Reported measurements

Researchers measured Cu2CdSiTe4 (tetragonal) and found that its unit cell is c = 11.811 Å.
When Mn3O4 (I41/amd, hausmannite) is measured, the unit cell is a = 5.76 Å, c = 9.46 Å.
When BaGa12O19 (P63/mmc, magnetoplumbite, along a) is measured, the unit cell is a = 5.818 Å.
When Pd2V (orthorhombic) is measured, the unit cell is a = 2.75 Å, b = 8.25 Å, c = 3.751 Å.
When GaTb (CrB type) is measured, the unit cell is a = 4.311 Å, b = 10.939 Å, c = 4.085 Å.
Researchers measured Bi2Fe4O9 (powder, secondary phase, calcined at 800 C) and found that its unit cell is a = 7.891 Å, b = 8.482 Å, c = 5.988 Å.
When SrSi (TlI type) is measured, the unit cell is a = 4.826 Å, b = 11.287 Å, c = 4.042 Å.
Researchers measured NaTl (289 K) and found that its unit cell is a = 7.488 Å.
Researchers measured YMn2Si2 (I4/mmm, powder, ThCr2Si2 type) and found that its unit cell is a = 3.923 Å, c = 10.446 Å.
When NaSCN is measured, the unit cell is a = 13.38 Å, b = 4.09 Å, c = 5.66 Å.
Researchers measured C (α graphite (hexagonal)) and found that its unit cell is a = 2.461 Å, c = 6.701 Å.
Researchers measured La0.3Sr0.7Ti0.55Co0.45O3 (Pm-3m, powder, cubic perovskite, 1173 K) and found that its unit cell is a = 3.939 Å.
Researchers measured BiFe3(PO4)2(OH)6 (R-3m, alunite-type) and found that its unit cell is a = 7.015 Å, c = 16.335 Å.
Researchers measured Na3BN2 (monoclinic) and found that its unit cell is a = 5.717 Å, b = 7.931 Å, c = 7.883 Å.
Researchers measured Re0.30Os0.70 (P63/mmc, A3 (hcp)) and found that its unit cell is a = 2.74 Å, c = 4.35 Å.
When PrBa2Cu4O8 (124) is measured, the unit cell is a = 3.884 Å, b = 3.903 Å, c = 27.293 Å.
When Yb (Im-3m, bcc, high-temperature phase, above 798 C) is measured, the unit cell is a = 4.44 Å.
Researchers measured FeO (AF rB1 (rhombohedrally distorted B1), B1 cell, distortion neglected) and found that its unit cell is a = 4.334 Å.
Researchers measured BaThO3 (Pm-3m, cubic perovskite) and found that its unit cell is a = 4.497 Å.
Researchers measured TiO2 (tetragonal) and found that its unit cell is a = 4.58 Å, c = 2.95 Å.
When WOBr4 (tetragonal) is measured, the unit cell is a = 8.96 Å, c = 3.93 Å.
When Na0.5La0.5MoO4 (I41/a, scheelite) is measured, the unit cell is a = 5.328 Å, c = 11.7 Å.
When AuSn2 (orthorhombic) is measured, the unit cell is a = 6.845 Å, b = 6.99 Å, c = 11.76 Å.
When Zn2In2S5 (hexagonal, polytypes VIa and VIb) is measured, the unit cell is c = 92.55 Å.
Researchers measured SiO2 (low tridymite) and found that its unit cell is a = 18.494 Å, b = 4.991 Å, c = 23.758 Å.
When WB (B_f (CrB type), high-temperature phase, above 1850 C) is measured, the unit cell is a = 3.19 Å, b = 8.4 Å, c = 3.07 Å.
Researchers measured SmF3 (DO6) and found that its unit cell is a = 6.99 Å, c = 7.16 Å.
Researchers measured Ca3SiO5 (powder, T2, high-temperature polymorph, C-1 cell) and found that its unit cell is a = 24.528 Å, b = 14.27 Å, c = 25.298 Å.
Researchers measured Cs4Pr2As4S11 and found that its unit cell is a = 12.029 Å, b = 6.832 Å, c = 15.268 Å.
Researchers measured HNO3(H2O) and found that its unit cell is a = 5.44 Å, b = 8.69 Å, c = 6.31 Å.
Researchers measured Ba2CaCoV2F14 (BaMnGaF7 type) and found that its unit cell is a = 13.697 Å, b = 5.384 Å.
Researchers measured MnCe4S7 (P63, hexagonal) and found that its unit cell is a = 10.217 Å, c = 5.66 Å.